Experimental results

Experiments find that Cu2O (298 K) has a density of 6.04 g/cm³.

Experiments find that CuScSe2 (P-3, trigonal) has a density of 5.39 g/cm³.

Experiments find that HBO2 (γ (orthorhombic)) has a density of 1.78 g/cm³.

Experiments find that Sr5Bi3 (P63/mcm, Mn5Si3 type) has a density of 5.77 g/cm³.

Experiment gives K7Al7Si7O28(H2O)4 (zeolite J, fully hydrated zeolite) a density of 2.22 g/cm³.

Experiment gives NaAlSi3O8 (albite, approximate mean value, natural mineral) a density of 2.6 g/cm³.

Experiments find that MnS (295 K) has a density of 3.93 g/cm³.

Experiments find that ZnSO4(H2O) (C2/c, gunningite, synthetic) has a density of 3.195 g/cm³.